Measured properties

Measurements on BaSiO3 (orthorhombic) yield a unit cell of b = 5.616 Å. Measurements on H2 (β) yield a unit cell of a = 3.78 Å. By experiment, one obtains for FeS (P63/mmc, NiAs type) a unit cell of a = 3.43 Å, c = 5.86 Å. Measurements on PbSb2S4 (hexagonal) yield a unit cell of a = 22.126 Å, c = 4.342 Å. Measurements on Hg5In2Te8 (298 K) yield a unit cell of a = 6.328 Å. By experiment, one obtains for LiNiO2 (R-3m, hexagonal) a unit cell of a = 2.885 Å, c = 14.2 Å. By experiment, one obtains for CuSe2 a unit cell of a = 6.123 Å. Measurements on U (tetragonal) yield a unit cell of a = 10.8 Å. By experiment, one obtains for CaCO3(H2O)6 (ikaite) a unit cell of a = 8.87 Å, b = 8.23 Å, c = 11.02 Å. Measurements on YbMnO3 (orthorhombic perovskite (high-pressure phase), quenched from high pressure) yield a unit cell of b = 5.81 Å. By experiment, one obtains for GdAl3(BO3)4 a unit cell of a = 7.262 Å, b = 9.315 Å, c = 16.184 Å. Measurements on Ta0.75Rh0.25 (P42/mnm, σ) yield a unit cell of a = 9.904 Å, c = 5.16 Å.